MnTe (F-43m, film, zincblende, s-p band gap, at low temperature, optical measurements) | lab-measured | band gap 3.2 eV
CdS (direct) | lab-measured | band gap 2.58 eV
CaTiO3 | lab-measured | band gap 4.0 eV
CuCl (direct, at liquid helium temperature, 4.2 K) | lab-measured | band gap 3.4 eV
SiO2 (amorphous) | lab-measured | band gap 9.1 eV
CdS0.08Se0.92 (bulk value) | lab-measured | band gap 1.83 eV
SiC (one of several polytypes) | lab-measured | band gap 3.23 eV
BN (h-BN) | lab-measured | band gap 5.9 eV
CdTe | lab-measured | band gap 1.61 eV
CdS (wurtzite, direct, 300 K) | lab-measured | band gap 2.42 eV
ZnYb2S4 (Pnma, olivine type) | lab-measured | band gap 2.5 eV
ZnS (F-43m, zincblende) | lab-measured | band gap 3.61 eV